According to lab measurements, UGa2 (for U) has an effective paramagnetic moment of 3.2 μB.

In the laboratory, SmNiGe2 (Cmcm, CeNiSi2 type, for Sm) shows an effective paramagnetic moment of 1.2 μB.

In the laboratory, NaRb2MnF6 (I4/mmm, powder, for Mn, 293 K) shows an effective paramagnetic moment of 5 μB.

In the laboratory, NaRhF6 (LiSbF6 type, for Rh) shows an effective paramagnetic moment of 2.8 μB.

According to lab measurements, PtF5(IF5) (for Pt, 298 K) has an effective paramagnetic moment of 0.65 μB.

In the laboratory, Bi1.657Fe1.092Nb1.150O7 (Fd-3m, pyrochlore, Curie-Weiss behaviour above 150 K, for Fe) shows an effective paramagnetic moment of 5.2 μB.

According to lab measurements, PaO2 (apparent moment at room temperature, for Pa, 298 K) has an effective paramagnetic moment of 1 μB.

According to lab measurements, Ni3Al (for Ni) has an effective paramagnetic moment of 1 μB.

In the laboratory, Ni (for Ni) shows an effective paramagnetic moment of 1.6 μB.

In the laboratory, Ce2Sn3 (for Ce) shows an effective paramagnetic moment of 2.5 μB.

In the laboratory, Ni3Al (polycrystal, Curie-Weiss fit, 74.49 at.% Ni, for Ni, 180 to 300 K) shows an effective paramagnetic moment of 0.94 μB.

In the laboratory, Sc2CoIr5B2 (for Co, 350 K) shows an effective paramagnetic moment of 2.9 μB.

According to lab measurements, Dy2RhSi3 (AlB2-derived hexagonal, for Dy) has an effective paramagnetic moment of 11 μB.

According to lab measurements, Pr (P63/mmc, α, for Pr, 298 K) has an effective paramagnetic moment of 3.6 μB.

According to lab measurements, USbTe (P4/nmm, PbFCl type, for U) has an effective paramagnetic moment of 3.4 μB.

According to lab measurements, NdRu4Sb12 (Im-3, filled skutterudite, low-temperature Curie-Weiss fit, for Nd) has an effective paramagnetic moment of 2.4 μB.

According to lab measurements, MnSb (P63/mmc, NiAs type, earlier measurement, for Mn) has an effective paramagnetic moment of 4.1 μB.

According to lab measurements, TmCu2Si2 (I4/mmm, ThCr2Si2 type, for Tm, 150 to 300 K) has an effective paramagnetic moment of 7.1 μB.

According to lab measurements, U3Bi4 (for U) has an effective paramagnetic moment of 3.1 μB.

According to lab measurements, TbNi2B2C (for Tb, along c, 150 to 300 K) has an effective paramagnetic moment of 8 μB.

According to lab measurements, Rb2WOBr5 (for W) has an effective paramagnetic moment of 1.4 μB.

In the laboratory, PrCo2Ge2 (I4/mmm, for Pr) shows an effective paramagnetic moment of 2.9 μB.

In the laboratory, Gd0.54Er0.46NiAl (average per rare-earth atom) shows an effective paramagnetic moment of 8.6 μB.

According to lab measurements, MnAl2O4 (Fd-3m, cubic, for Mn) has an effective paramagnetic moment of 5.1 μB.

According to lab measurements, GdRh5 (high-temperature phase, measured unannealed, for Gd) has an effective paramagnetic moment of 8 μB.

In the laboratory, PrBa2Cu3O7 (oxygen deficiency delta unspecified; Curie-Weiss fit, for Pr) shows an effective paramagnetic moment of 2.9 μB.

In the laboratory, CeIrSi3 (I4mm, BaNiSn3 type, for Ce) shows an effective paramagnetic moment of 2.5 μB.

In the laboratory, Ta6Br15 (per Ta6 cluster, not per Ta atom, for Ta, 222 K) shows an effective paramagnetic moment of 1.7 μB.

According to lab measurements, UGe2 (Cmcm, ZrSi2 type, for U) has an effective paramagnetic moment of 3 μB.

According to lab measurements, Cr(NH3)5Br2 (for Cr, 295 K) has an effective paramagnetic moment of 4.8 μB.

According to lab measurements, ErNiAl (for Er) has an effective paramagnetic moment of 9.5 μB.

According to lab measurements, EuO (from measured Curie constant, for Eu) has an effective paramagnetic moment of 7.9 μB.